composition	monoclinic angle β (measured) [°]
FeAl2(SO4)4(H2O)22 (halotrichite, approximate)	101
Mn(NH4)2(PO3)4	101.5